Experimental results

| composition | Vickers hardness [kgf/mm²], experimental |
|---|---|
| Pt0.912Pd0.088 (annealed) | 70 |
| Fe80B20 (amorphous, metallic glass fibre) | 1100 |